{"formula": "AgMg (cubic)", "source": "measured", "unit cell": "a = 3.287 Å"}
{"formula": "Hg2I2 (I4/mmm, D3_1 type)", "source": "measured", "unit cell": "a = 4.93 Å, c = 11.64 Å"}
{"formula": "SiO2 (α, hexagonal)", "source": "measured", "unit cell": "a = 4.9 Å, c = 5.39 Å"}
{"formula": "CuS (covellite)", "source": "measured", "unit cell": "a = 3.8 Å, c = 16.36 Å"}